Experimental results

## Na4Al3Si3O12Cl (sodalite, K' assumed 4)
Experimental results
bulk modulus: 52 GPa

## LiBr (Fm-3m, rocksalt, low-temperature limit)
Experimental results
bulk modulus: 26.3 GPa